Some typical values of the gap are 6.0 eV for Ca₃Al₂Ge₃O₁₂ and 0 eV for LuNiAl.